Experimental results

[experimental] RbMnCl3(H2O)2 (Pcca, α, for Mn-O): bond length = 2.117 Å
[experimental] Mg2Si2O6 (Pbca, orthoenstatite, mean of 4, SiB site, for Si-O): bond length = 1.64 Å
[experimental] V3O5 (P2/c, low-temperature monoclinic, V(21)-O(21), two bonds, for V-O, 298 K): bond length = 2.0392 Å
[experimental] KCuF3 (distorted perovskite, shortest of three Cu-F distances, for Cu-F): bond length = 1.89 Å